| formula | standard entropy [cal/(mol K)], lab-measured |
|---|---|
| SiC (β cubic, 298 K) | 4 |
| Ca2SiO4 (γ, calcium olivine, 298 K) | 28.8 |
| MgBr2 (298 K) | 28 |
| FeO (298 K) | 14.2 |
| Ce (298 K) | 16.6 |
| CaI2 (298 K) | 34 |
| Zn(ClO4)2(H2O)6 (298.15 K) | 130.4 |
| Y(ReO4)3 (298 K) | 88 |
| Dy (P63/mmc, hcp, 298 K) | 17.9 |
| CoS1.333 (298 K) | 14.7 |
| KNO3 (298.16 K) | 31.77 |
| Na2O (298 K) | 18.2 |
| FeBr2 (298 K) | 33.4 |
| Sc (P63/mmc, hcp, 298.15 K) | 8.2 |
| HgI2 (coccinite, 298 K) | 42.4 |
| CaSO4 (β-soluble form, 298 K) | 25.9 |